Experimental results

| formula | refractive index, experimental |
|---|---|
| Ca(NH2SO3)2(H2O)3 (at 589 nm, middle principal value) | 1.508 |
| FeSO4(H2O) (at 589 nm, szomolnokite, single tabulated value) | 1.624 |
| K3Na(SO4)2 (at 589 nm, glaserite, along c) | 1.498 |
| LiIO3 (hexagonal, in the basal plane) | 1.883 |
| CaSO4(H2O)2 (at 589 nm, gypsum, greatest principal value, 378 K) | 1.527 |
| FeZr(PO4)2(H2O)4 (at 589 nm, least principal value) | 1.646 |
| Al2(SO4)3(H2O)12 (at 589 nm, least principal value) | 1.483 |
| Fe(UO2)2(AsO4)2(H2O)8 (at 589 nm, metakahlerite, greatest principal value) | 1.642 |
| CdF2 (at 590 nm) | 1.576 |
| BaF2 (at 1000 nm, cubic) | 1.4686 |
| FeAsO4(H2O)2 (at 589 nm, scorodite, natural crystal, Tsumeb, least principal value) | 1.785 |
| Al2O3 (film, at 550 nm, deposited at 573 K) | 1.63 |
| Mg7Si8O22(OH)2 (at 589 nm, anthophyllite, synthetic end-member, greatest principal value) | 1.613 |
| Al2F2SiO4 (at 589 nm, middle principal value) | 1.631 |
| AlSb (high-frequency optical limit) | 3.14 |
| LiNbO3 (at 420 nm, grown from stoichiometric melt, Li/Nb = 1.000, along c, 293 K) | 2.3025 |